Experimental results

compound	bulk modulus (experimental) [GPa]
GaN (P63mc, wurtzite)	204
MgO (Fm-3m, periclase, adiabatic)	162.8
Mg10Si3O14(OH)4 (superhydrous B, Hill average of single-crystal elastic constants)	153.83
Mg2SiO4 (Fd-3m, ringwoodite, adiabatic, hydrous with 2.80 wt% H2O, K' fixed at 5)	149.4